compound & method & unit cell \\
\hline
Ca6Si3O11(OH)2 (dellaite) & experiment & a = 6.8 Å, b = 6.91 Å, c = 12.85 Å \\
Ag4Hf(S2O7)4 & experiment & a = 18.266 Å, b = 7.045 Å, c = 19.773 Å \\
Br (Cl type (oC8), below -7.25 C as solid; printed limit 7.25 C) & experiment & a = 6.68 Å, b = 4.49 Å, c = 8.74 Å \\
MgO (Fm-3m, rock-salt, extrapolated to the athermal limit) & experiment & a = 4.19 Å \\
Ce (P63/mmc, β) & experiment & a = 3.673 Å, c = 11.802 Å \\
Mn (γ (A6), electrolytic, face-centred tetragonal cell) & experiment & a = 3.782 Å, c = 3.54 Å \\
Ni3AlSb (hexagonal) & experiment & a = 4.03 Å, c = 5.13 Å \\
HgCl2 & experiment & a = 5.976 Å, b = 12.768 Å, c = 4.335 Å \\
Yb (P63/mmc, hcp, 296 K) & experiment & a = 3.88 Å, c = 6.39 Å \\
TmBe13 (Fm-3c, NaZn13 type) & experiment & a = 10.192 Å \\
(NH4)3CrF6 & experiment & a = 9.01 Å \\
Rb2CO3 (P63/mmc, α, 873 K) & experiment & a = 5.909 Å, c = 7.843 Å \\
Dy (P63/mmc, hcp) & experiment & a = 3.58 Å, c = 5.62 Å \\
K2ThF6 (Fm-3m, α, cubic fluorite type, unannealed, metal atoms statistically distributed) & experiment & a = 6.006 Å \\
Na6(SO4)2ClF (H5_8 type) & experiment & a = 10.1 Å \\
ErRh4B4 (orthorhombic LuRh4B4 type) & experiment & a = 7.444 Å, b = 22.3 Å, c = 7.465 Å \\
W0.601Ti0.067N0.298 (film, fcc W2N type, sputtered film, N-deficient, composition from measured at.%) & experiment & a = 4.193 Å \\
MnAl2O4 (Fd-3m, spinel) & experiment & a = 8.271 Å \\
SmH3 (P-3c1, HoH3 type) & experiment & a = 6.567 Å, c = 6.801 Å \\
Gd0.5Er0.5PO4 (I41/amd, zircon type) & experiment & a = 6.88 Å, c = 6.017 Å \\
Mg1.75Al0.25Ni (powder, hexagonal Mg2Ni type, nanocrystalline, mechanically alloyed and annealed) & experiment & a = 5.193 Å, c = 13.173 Å \\
La1.95Ca0.05CuO3.985 (powder, orthorhombic distorted K2NiF4 type, quenched from 1100 C in air) & experiment & a = 5.351 Å, b = 5.387 Å, c = 13.15 Å \\
Ce0.9Gd0.1O2 (Fm-3m, fluorite, oxygen-deficient, O2-delta) & experiment & a = 5.416 Å \\
NH4CuCl3 & experiment & a = 4.034 Å, b = 14.206 Å, c = 8.992 Å \\
La0.8Ba0.2Mn0.8Fe0.1Ti0.1O3 (polycrystal, monoclinic perovskite) & experiment & a = 5.519 Å, b = 5.554 Å, c = 7.818 Å \\
CdF2 (Fm-3m, fluorite, 298 K) & experiment & a = 5.393 Å \\
TaN (powder, CoSn type) & experiment & a = 5.192 Å, c = 2.908 Å \\
TbMnO3 (GdFeO3 type perovskite) & experiment & a = 5.302 Å, b = 5.856 Å, c = 7.4 Å \\
Tl2Mo6Te6 (P63/m) & experiment & a = 9.44 Å, c = 4.59 Å \\
HgBa2Ca2Cu3O8 & experiment & a = 3.85 Å, c = 15.85 Å \\
Ru0.25Pt0.75O2 (powder, orthorhombic CaCl2 type) & experiment & a = 4.469 Å, b = 4.559 Å, c = 3.137 Å \\
Au0.25Hg0.75Mn (Pm-3m, CsCl type, 298 K) & experiment & a = 3.28 Å \\